compound & method & Schottky barrier for electrons [eV] \\
\hline
InP (n-type, vacuum-cleaved, with Au) & experiment & 0.5 \\
GaAs (vacuum cleaved, with Pt, 300 K) & experiment & 0.94 \\
Si (n-type, 1.1 ohm cm, no guard ring, with Au) & experiment & 0.69 \\
SiC (P63mc, 4H, C-face, hydrogen-terminated before metallization, with Ni) & experiment & 1.9 \\
ZrO2 (film, ALD film on (100) Si, with Mg) & experiment & 2.6 \\
Si (n-type, highest reported value, with Ag, 300 K) & experiment & 0.83 \\
CdS (with Cu, 300 K) & experiment & 0.5 \\
SiC (P63mc, 4H, n-type, unannealed contact, with W) & experiment & 1.11 \\
GaAs ((110) face, n-type, chemically etched surface, with Cu, 300 K) & experiment & 0.86 \\
Si ((111) face, n-type, thick Al layer on cleaved 2x1 surface, with Al) & experiment & 0.69 \\
InP ((100) face, in situ cleaned, n-type, with Ag) & experiment & 0.65 \\
GaAs ((100) face, n-type, CE surface, with Au, 300 K) & experiment & 0.97 \\
Si (n-type, highest reported value, with Mo, 300 K) & experiment & 0.69 \\
AgGaSe2 (ideality factor above 3.6, with Al) & experiment & 0.55 \\
ZnO ((11-20) face, as-grown surface; ideality factor 1.33, with Ag) & experiment & 0.89 \\
CuInSe2 (effective barrier height, with Au) & experiment & 0.47 \\